Laboratory data

compound	Vickers hardness (experimental) [GPa]
NbC (ceramic, 1 kg load, 95% dense)	19.7
Ta (arc-melted ingot, as cast, 673 K)	0.8